Laboratory data

## ZnO (zincite, 298 K)
Measured results
density: 5.675 g/cm³

## MgAl2O4 (Fd-3m, spinel, specific gravity, natural gem mineral)
Measured results
density: 3.6 g/cm³

## CaSiO3 (wollastonite, triclinic)
Measured results
density: 2.91 g/cm³

## Yb (at STP)
Measured results
density: 6.959 g/cm³